Reported measurements

composition & method & melting point [°C] \\
\hline
Mg(ClO3)2(H2O)6 (approximate) & experiment & 35 \\
HfC (cubic) & experiment & 3925 \\
Mg2Ni (incongruent (peritectic temperature)) & experiment & 769 \\
TiC (Fm-3m, NaCl type) & experiment & 3017 \\
TiB (orthorhombic) & experiment & 2200 \\
Bi2Te3 & experiment & 586 \\
Tl (Im-3m, bcc) & experiment & 302.5 \\
HgI2 (orthorhombic) & experiment & 259 \\